Experimental results

Researchers measured Te (in the basal plane) and found that its hole mass is 0.1 m_e.

Researchers measured Si (valence band top at k=0, light holes) and found that its hole mass is 0.15 m_e.